Laboratory data

[measured] Ge (for Na, 933 to 1103 K): diffusion prefactor D0 = 0.029 cm²/s
[measured] Pt (Fm-3m, fcc, self-diffusion, for Pt): diffusion prefactor D0 = 0.05 cm²/s
[measured] SiO2 (quartz, for Al, along c): diffusion prefactor D0 = 9.5e-07 cm²/s
[measured] LiF (for Li, 833 to 1043 K): diffusion prefactor D0 = 2.3 cm²/s
[measured] Cu0.9719Ni0.0281 (polycrystal, for Ni, 1053 to 1310 K): diffusion prefactor D0 = 0.23 cm²/s
[measured] Mo (for Mo): diffusion prefactor D0 = 4.5 cm²/s
[measured] Fe (Fm-3m, γ (fcc), dilute, for P, 1223 to 1573 K): diffusion prefactor D0 = 0.063 cm²/s
[measured] UO2 (polycrystal, for Pu, 1473 to 1773 K): diffusion prefactor D0 = 0.34 cm²/s
[measured] Nb0.1Ta0.9 (chemical interdiffusion, for Nb, 2273 to 2653 K): diffusion prefactor D0 = 0.12 cm²/s
[measured] CaF2 (for Ca, 1260 to 1519 K): diffusion prefactor D0 = 5350 cm²/s
[measured] Pb0.798Tl0.202 (polycrystal, for Tl, 479 to 596 K): diffusion prefactor D0 = 0.35 cm²/s
[measured] Fe (α, low hydrogen concentration, for H): diffusion prefactor D0 = 0.00034 cm²/s
[measured] Th (polycrystal, β, for Zr, 1773 to 1873 K): diffusion prefactor D0 = 17300 cm²/s
[measured] Pu (ε, interdiffusion, 0.48-2.6 at.% Ga, for Ga, 833 to 913 K): diffusion prefactor D0 = 0.00053 cm²/s
[measured] Ni (for Co, 1073 to 1273 K): diffusion prefactor D0 = 1.5 cm²/s
[measured] Cu0.802Sn0.198 (polycrystal, γ, for Sn, 873 to 998 K): diffusion prefactor D0 = 0.092 cm²/s
[measured] CdSe (minimum Cd pressure, for Se): diffusion prefactor D0 = 0.0026 cm²/s
[measured] U (polycrystal, gamma, for U, 1073 to 1343 K): diffusion prefactor D0 = 0.0023 cm²/s
[measured] InAs (for Cd): diffusion prefactor D0 = 0.0004 cm²/s
[measured] SiO2 (amorphous, film, PECVD oxide, Cu ions, for Cu): diffusion prefactor D0 = 2.59e-05 cm²/s
[measured] InAs (for Au): diffusion prefactor D0 = 0.0058 cm²/s
[measured] Si (for O): diffusion prefactor D0 = 0.07 cm²/s
[measured] Fe (α, 0-0.9 at.% C, for C, 293 to 1073 K): diffusion prefactor D0 = 0.025 cm²/s
[measured] Li (polycrystal, 92.5% purity, for Na, 325 to 449 K): diffusion prefactor D0 = 0.41 cm²/s
[measured] Cu (solute diffusion in dilute Cu-Co solid solution, for Co): diffusion prefactor D0 = 0.84 cm²/s
[measured] Si (for H, 1243 to 1473 K): diffusion prefactor D0 = 0.0079 cm²/s
[measured] Cr2O3 (for Fe, 1173 to 1373 K): diffusion prefactor D0 = 4.95e-06 cm²/s
[measured] Th0.94U0.06O2 (99.5% dense, irradiated to 1e24 fission/m3, for Cs, 1473 to 1773 K): diffusion prefactor D0 = 0.012 cm²/s
[measured] SiO2 (amorphous, fused silica, 18O tracer, enriched SiO2 glass couple, for O, 1173 to 1473 K): diffusion prefactor D0 = 2.8e-05 cm²/s
[measured] TaSi2 (amorphous, for P, 933 to 1183 K): diffusion prefactor D0 = 2e-08 cm²/s
[measured] Sn (self-diffusion, atmospheric pressure, for Sn, along c, 434 to 499 K): diffusion prefactor D0 = 6.2 cm²/s
[measured] CuI (γ, below 370 C, for I): diffusion prefactor D0 = 50000 cm²/s